LiGaS2 was studied experimentally, and its unit cell equals c = 6.238 Å.